| compound | density [g/cm³], measured |
|---|---|
| Yb2PbS4 (orthorhombic) | 6.902 |
| Zn3(AsO3)2 (reinerite) | 4.27 |
| Th(AsO3)4 (α, orthorhombic) | 4.32 |
| CaTiO3 (perovskite, 298 K) | 4.04 |
| CaAl2Si2O8 (anorthite, triclinic) | 2.758 |
| Eu2Si2O7 (type A (tetragonal)) | 5.79 |
| Al (Fm-3m, fcc, commercial purity, 99.5%, 293 K) | 2.71 |
| U (nominal density) | 19.1 |